## Ti (solid at the melting point, 1941 K)
Measured results
thermal conductivity: 31 W/(m K)

## Pt0.899Ir0.101 (approximate, alloy composition given in wt%, 273 K)
Measured results
thermal conductivity: 31 W/(m K)

## Sb (polycrystal, cast electrolytic, 373 K)
Measured results
thermal conductivity: 22 W/(m K)

## W (673 K)
Measured results
thermal conductivity: 130 W/(m K)

## Hf (273 K)
Measured results
thermal conductivity: 23 W/(m K)

## ZrNiSn (F-43m, half-Heusler, 298 K)
Measured results
thermal conductivity: 8.8 W/(m K)

## MnF2 (along a, 300 K)
Measured results
thermal conductivity: 7.7 W/(m K)

## Nb (bcc)
Measured results
thermal conductivity: 54 W/(m K)

## ZrSiO4 (ceramic, zircon, 773 K)
Measured results
thermal conductivity: 4.8 W/(m K)

## AgBr (Fm-3m, 300 K)
Measured results
thermal conductivity: 0.93 W/(m K)

## SiO2 (amorphous, fused silica, 144 K)
Measured results
thermal conductivity: 0.93 W/(m K)

## Sr0.25Ba0.75Nb2O6 (298 K)
Measured results
thermal conductivity: 2 W/(m K)

## K (Im-3m, bcc, 293.15 K)
Measured results
thermal conductivity: 102 W/(m K)

## KMg3AlSi3O10(OH)2 (phlogopite, parallel to cleavage plane, average, in the basal plane)
Measured results
thermal conductivity: 4 W/(m K)

## Zn (P63/mmc, polycrystal, hcp, 500 K)
Measured results
thermal conductivity: 110 W/(m K)

## Ca3Co4O9 (polycrystal, undoped, approximate, 973 K)
Measured results
thermal conductivity: 1.5 W/(m K)

## Ag (99.90% pure, 173 K)
Measured results
thermal conductivity: 422 W/(m K)

## Ti (673 K)
Measured results
thermal conductivity: 19 W/(m K)

## SiC (1e+17 carriers per cm³, n-type, N-doped, 77 K)
Measured results
thermal conductivity: 3000 W/(m K)

## Mg2Sn (lattice part, 298 K)
Measured results
thermal conductivity: 5.9 W/(m K)

## Al2O3 (R-3c, sapphire, along c, 300 K)
Measured results
thermal conductivity: 35 W/(m K)

## Pu (293 K)
Measured results
thermal conductivity: 5.4 W/(m K)

## Ti (polycrystal, commercial-purity titanium)
Measured results
thermal conductivity: 20 W/(m K)

## Mo (194.7 to 373 K)
Measured results
thermal conductivity: 137 W/(m K)

## Y3Al5O12 (0.9% Nd-doped, 293 K)
Measured results
thermal conductivity: 11 W/(m K)

## MgO (ceramic, dense ceramic)
Measured results
thermal conductivity: 42 W/(m K)

## Si3N4 (ceramic, hot isostatically pressed, 99 to 100% dense, 298 K)
Measured results
thermal conductivity: 22 W/(m K)

## Te (in the basal plane, 273.2 K)
Measured results
thermal conductivity: 2.1 W/(m K)

## Al2O3 (ceramic, insulating substrate material)
Measured results
thermal conductivity: 20 W/(m K)

## SiC (alpha)
Measured results
thermal conductivity: 330 W/(m K)

## C (Fd-3m, diamond, type IIa natural, 298 K)
Measured results
thermal conductivity: 2000 W/(m K)

## Fe2O3 (373 K)
Measured results
thermal conductivity: 8.5 W/(m K)